Experiment gives Ca1.805Al2.183Fe0.959Ti0.012Mg0.018Si3.017O12(OH) (at 589 nm, epidote, natural, middle principal value) a refractive index of 1.8. Experiment gives KTaO3 (at 632.8 nm, perovskite, 2 to 77 K) a refractive index of 2.2. Experiments find that LiB3O5 (Pna21, at 435.8 nm, middle principal value) has a refractive index of 1.6. Experiments find that Al2O3 (R-3c, corundum, red light, in the basal plane) has a refractive index of 1.8.